Laboratory data

- Cu0.518Zn0.482 (β, adiabatic, 298 K): elastic constant C44 (measured) 82.2 GPa